Some typical values of the energy gap are 1.4 eV for TlS₂ and 2.05 eV for Mg₂SnS₄.